Laboratory data

- ZrB2 (P6/mmm, AlB2 type, for B-B): bond length (measured) 1.82 Å
- SnF2 (α, shortest bond, second listed Sn site, for Sn-F): bond length (measured) 2.048 Å
- C (graphite, within the layer, for C-C): bond length (measured) 1.418 Å
- Fe3W3C (Fe3W3C type, cF112, for W-C): bond length (measured) 2.1 Å
- CoSiO3 (orthopyroxene, tetrahedron mean, site SiB, for Si-O): bond length (measured) 1.638 Å
- CaWO4 (I41/a, scheelite, shorter of two Ca-O distances, for Ca-O): bond length (measured) 2.46 Å
- Ce2O3 (for Ce-O): bond length (measured) 2.34 Å
- Ni81B19 (amorphous, for B-Ni): bond length (measured) 2.11 Å
- Au3LiNa2 (P63/mmc, ordered MgZn2 type, for Au-Au): bond length (measured) 2.742 Å
- Rb2CrCl4 (shortest bond of Jahn-Teller distorted octahedron, for Cr-Cl): bond length (measured) 2.4 Å
- CoAs2 (P21/c, arsenopyrite type, anion-anion bond, for As-As, 298 K): bond length (measured) 2.45 Å
- Os (hexagonal, to closest atom out of basal plane, for Os-Os): bond length (measured) 2.66 Å
- CoSb3 (Im-3, skutterudite, shorter edge of anion ring, for Sb-Sb, 298 K): bond length (measured) 2.89 Å
- Se (Fd-3m, film, diamond structure, for Se-Se): bond length (measured) 2.615 Å
- Nd2CuO4 (in-plane, within CuO2 sheet, for Cu-O): bond length (measured) 1.973 Å
- Th(NO3)4(H2O)5 (water 3, H1, for O-H): bond length (measured) 0.95 Å
- K2MoOCl5 (halogen trans to halogen, for Mo-Cl): bond length (measured) 2.4 Å
- PuMg2 (Fm-3m, CaF2 type, for Pu-Mg): bond length (measured) 3.18 Å
- Cu3.66Mo6S8 (average M-M distance within the M6 cluster, for Mo-Mo): bond length (measured) 2.67 Å
- CsHgCl3 (Pm-3m, perovskite, for Cs-Cl): bond length (measured) 3.84 Å
- S (Pca21, S11 (orthorhombic), mean, molecule 1, for S-S, 163 K): bond length (measured) 2.057 Å
- SiO2 (α-quartz, longer pair of the four Si-O bonds, for Si-O): bond length (measured) 1.61 Å
- Fe (Fm-3m, γ, fcc, for Fe-Fe): bond length (measured) 2.58 Å
- La0.7Ba0.285Ca0.015MnO3 (R-3c, polycrystal, rhombohedral perovskite, mean Mn-O distance, for Mn-O): bond length (measured) 1.9614 Å